Experimental results

Na0.5K0.5NbO3 (film, at 670 nm, r13, c-axis oriented film on Pt/Si, 100 kV/cm bias, 298 K) | lab-measured | Pockels coefficient 18.5 pm/V
Ba2NaNb5O15 (r33) | lab-measured | Pockels coefficient 56 pm/V
K0.6Li0.4NbO3 (r33) | lab-measured | Pockels coefficient 78 pm/V
ZnSe (at 10600 nm) | lab-measured | Pockels coefficient 2.2 pm/V
KNbO3 (r33, unclamped) | lab-measured | Pockels coefficient 64 pm/V
PbTiO3 (at 633 nm, tetragonal, r13, high frequency (clamped)) | lab-measured | Pockels coefficient 13.8 pm/V
GaP (F-43m, at 632.8 nm, zincblende, r41, clamped) | lab-measured | Pockels coefficient -0.97 pm/V
LiNbO3 (at 633 nm, r22 unclamped, absolute value, congruent, doped 1 mol% ZrO2, 298 K) | lab-measured | Pockels coefficient 6 pm/V
LiNbO3 (at 3390 nm, r22, unclamped, single domain) | lab-measured | Pockels coefficient 5.25 pm/V
CdTe (at 3390 nm, r41) | lab-measured | Pockels coefficient 6.8 pm/V
BaTiO3 (tetragonal, effective rc, clamped) | lab-measured | Pockels coefficient 23 pm/V
ZnS (cubic, r41, unclamped) | lab-measured | Pockels coefficient 2.4 pm/V